Reported measurements

In the laboratory, Ni3Si (293 to 643 K) shows a linear thermal expansion coefficient of 9 10⁻⁶/K.
In the laboratory, Y2O3 (1473 K) shows a linear thermal expansion coefficient of 8.6 10⁻⁶/K.